Al3Ti (tetragonal) was studied experimentally, and its elastic constant C13 equals 46 GPa.
As measured, La3Ga5SiO14 (langasite, 298 K) is found to have an elastic constant C13 of 102 GPa.
Zn (hexagonal, 77 K) was studied experimentally, and its elastic constant C13 equals 55 GPa.
CaWO4 (I41/a, scheelite, 298 K) was studied experimentally, and its elastic constant C13 equals 41 GPa.
As measured, Mg2SiO4 (wadsleyite (β)) is found to have an elastic constant C13 of 95 GPa.
As measured, CaAl2Si2O8 (anorthite, 298 K) is found to have an elastic constant C13 of 50 GPa.
KH2AsO4 was studied experimentally, and its elastic constant C13 equals 14 GPa.
NaMgF3 (perovskite, 298 K) was studied experimentally, and its elastic constant C13 equals 45 GPa.
Sn (tetragonal, adiabatic, 288 K) was studied experimentally, and its elastic constant C13 equals 44 GPa.
H2O (ice, 150 K) was studied experimentally, and its elastic constant C13 equals 6.8 GPa.
LiNbO3 (298 K) was studied experimentally, and its elastic constant C13 equals 71 GPa.
As measured, Er (hexagonal, 298 K) is found to have an elastic constant C13 of 23 GPa.
LiTaO3 (constant field, 298 K) was studied experimentally, and its elastic constant C13 equals 74 GPa.
As measured, Mg (hexagonal, adiabatic, 298 K) is found to have an elastic constant C13 of 21 GPa.
As measured, AlPO4 (berlinite, constant electric field, 298 K) is found to have an elastic constant C13 of 9.6 GPa.
Al2O3 (R-3c, α, 900 K) was studied experimentally, and its elastic constant C13 equals 106 GPa.
As measured, SrMoO4 (tetragonal, 298 K) is found to have an elastic constant C13 of 48 GPa.
As measured, CdGeAs2 (I-42d, chalcopyrite, 290 K) is found to have an elastic constant C13 of 60 GPa.
As measured, AgI (β, constant electric field, 298 K) is found to have an elastic constant C13 of 20 GPa.
As measured, Co (P63/mmc, hcp, adiabatic, 298 K) is found to have an elastic constant C13 of 103 GPa.
As measured, SiO2 (α-quartz, isothermal, constant field, 298 K) is found to have an elastic constant C13 of 12 GPa.
MnF2 (P42/mnm, rutile) was studied experimentally, and its elastic constant C13 equals 71 GPa.
As measured, Te (trigonal) is found to have an elastic constant C13 of 23 GPa.
As measured, S (α) is found to have an elastic constant C13 of 3.1 GPa.
As measured, PbMoO4 (tetragonal 4/m) is found to have an elastic constant C13 of 53 GPa.
SiO2 (coesite, 298 K) was studied experimentally, and its elastic constant C13 equals 103 GPa.